Task: give the experimental result for SmS.
Answer: band gap 0.2 eV

Task: give the experimental result for HgI2 (beta (orthorhombic, yellow), phase stable above 130 C).
Answer: band gap 2.5 eV

Task: give the experimental result for Zn0.5Mg0.5Ga2O4 (spinel).
Answer: band gap 4.8 eV

Q: What band gap has been measured for CuGa3Se5 (298 K)?
A: 1.8 eV.

Task: give the experimental result for CsGaSnS4 (α, orthorhombic).
Answer: band gap 3.0 eV

Q: What band gap has been measured for AgBiS2 (approximate experimental value)?
A: 1.0 eV.

Q: What band gap has been measured for CuInTe2 (approximate)?
A: 1.0 eV.

Q: What band gap has been measured for BP (F-43m, sphalerite, approximate; low-temperature form, 298 K)?
A: 2.1 eV.

Q: What band gap has been measured for KBi3S5 (approximate)?
A: 1.3 eV.

Task: give the experimental result for BiSeI.
Answer: band gap 1.3 eV

Task: give the experimental result for CsCl.
Answer: band gap 8.0 eV

Q: What band gap has been measured for WSe2 (layer-type structure)?
A: 1.2 eV.

Task: give the experimental result for SiC (3C).
Answer: band gap 2.4 eV

Task: give the experimental result for HfO2 (P21/c, monoclinic).
Answer: band gap 5.7 eV

Task: give the experimental result for SnTe.
Answer: band gap 0.3 eV

Task: give the experimental result for GaAs (direct, extrapolated to 0 K, optical, 0 K).
Answer: band gap 1.5 eV